Reported measurements

Task: give the experimental result for Ge.
Answer: Debye temperature 375 K

Q: What Debye temperature has been measured for C (Fd-3m, diamond, Debye-model fit to molar specific heat, calorimetric)?
A: 1890 K.

Q: What Debye temperature has been measured for Pt (mostly from low-temperature calorimetry)?
A: 240 K.

Task: give the experimental result for YbOs4Sb12 (Im-3, filled skutterudite, fit between 2 and 3.5 K, Yb occupancy not refined, Yb2O3 impurity present, calorimetric).
Answer: Debye temperature 226 K

Q: What Debye temperature has been measured for Zn (calorimetric)?
A: 235 K.